Reported measurements

formula & method & superconducting temperature [K] \\
\hline
Bi2Sr2Ca2Cu3O10 (Bi-2223, highest reported, optimized doping, nominal oxygen content) & experiment & 110 \\
PbMo6S8 & experiment & 14.4 \\
W & experiment & 0.02 \\
DyBa2Cu3O7 (approximate) & experiment & 90 \\
WC (cubic, made by rapid cooling of the melt) & experiment & 10 \\
SmBa2Cu3O7 (nominal O7) & experiment & 88.3 \\
Tl2Ba2Ca2Cu3O10 (Tl-2223, Tl content raised by higher Tl vapour pressure) & experiment & 127.6 \\
Tl0.7Bi0.3Sr2CuO5 (P4/mmm, ceramic, tetragonal, onset, annealed in air at 400 C for 1 h, oxygen content 5±δ) & experiment & 45 \\
In (natural isotopic composition) & experiment & 3.396 \\
Ag2F (P-3m1, anti-CdI2 type) & experiment & 0.066 \\
Hg0.95Re0.05Ba2Ca2Cu3O8 (polycrystal, Hg-1223, onset, as prepared, nominal Re content) & experiment & 135 \\
BaPbO3 (orthorhombic) & experiment & 0.5 \\